By experiment, one obtains for Ge (measurement temperature between 1 and 300 K) a bulk modulus of 77.2 GPa. By experiment, one obtains for Cu a bulk modulus of 140.24 GPa. By experiment, one obtains for MgF2 (298 K) a bulk modulus of 102 GPa. Measurements on NaCl (Fm-3m) yield a bulk modulus of 25.3 GPa. By experiment, one obtains for U (polycrystal, alpha, alpha rolled at 630 C, 298 K) a bulk modulus of 105 GPa. Measurements on Pb0.939Tl0.061 (from single-crystal elastic constants, 77 K) yield a bulk modulus of 47.2 GPa. By experiment, one obtains for LiYF4 a bulk modulus of 81 GPa. By experiment, one obtains for SmS (Fm-3m, polycrystal, NaCl type) a bulk modulus of 50.33 GPa.